Laboratory data

Q: What unit cell has been measured for Mg2Sn (300 K)?
A: a = 6.765 Å.

Q: What unit cell has been measured for Bi2Se3 (R-3m, tetradymite type, hexagonal axes)?
A: a = 4.138 Å, c = 28.64 Å.

Task: give the experimental result for AgInSe2 (I-42d, powder, chalcopyrite, 301 K).
Answer: unit cell a = 6.101 Å, c = 11.691 Å

Task: give the experimental result for YSi2 (orthorhombic, distorted ThSi2 type).
Answer: unit cell a = 4.04 Å, b = 3.95 Å, c = 13.33 Å

Task: give the experimental result for KLaSiS4 (monoclinic).
Answer: unit cell c = 8.67 Å

Task: give the experimental result for Ca3GeO5 (3M).
Answer: unit cell a = 12.546 Å, b = 7.196 Å, c = 9.515 Å

Task: give the experimental result for Tb (P63/mmc, hcp, 297 K).
Answer: unit cell a = 3.6 Å, c = 5.697 Å

Task: give the experimental result for VB (B_f (CrB type)).
Answer: unit cell a = 3.06 Å, b = 8.048 Å, c = 2.972 Å

Q: What unit cell has been measured for K2RhF6 (powder, hexagonal)?
A: a = 5.73 Å, c = 4.64 Å.

Q: What unit cell has been measured for Zr3Sn (Pm-3n, beta-W type)?
A: a = 5.634 Å.

Q: What unit cell has been measured for Nb2N (β, hexagonal, nitrogen-poor form)?
A: a = 3.056 Å, c = 4.955 Å.

Q: What unit cell has been measured for W (β, cubic, possibly oxygen-stabilised)?
A: a = 5.036 Å.

Task: give the experimental result for VO (Fm-3m, rock-salt).
Answer: unit cell a = 4.093 Å

Q: What unit cell has been measured for Cu2MnSn (Fm-3m, L21 (Cu2AlMn type), high-temperature form)?
A: a = 6.161 Å.

Q: What unit cell has been measured for NbC (film, coating on diamond)?
A: a = 4.462 Å.

Task: give the experimental result for Cu2ZnSiSe4 (orthorhombic).
Answer: unit cell b = 6.727 Å